Q: What melting point has been measured for SnH4?
A: -149.9 °C.

Q: What melting point has been measured for (XeF6)(SbF5)2?
A: 108 °C.

Task: give the experimental result for Na2SO4(H2O)10 (incongruent, hydrate).
Answer: melting point 32.4 °C

Task: give the experimental result for K2Cr2O7 (II, monoclinic).
Answer: melting point 398 °C